Values from experiment

Experiment gives Ta2N (P-3m1, Mo2C type, pseudohexagonal) a unit cell of a = 3.048 Å, c = 4.918 Å.
Experiment gives ((UO2)3(SeO3)2(OH)2)(H2O)5 (haynesite) a unit cell of a = 6.935 Å, b = 8.025 Å, c = 17.43 Å.
Experiment gives BiOI (P4/nmm, PbFCl type, 298 K) a unit cell of a = 3.994 Å, c = 9.149 Å.
Experiment gives CeB6 (cubic) a unit cell of a = 4.138 Å.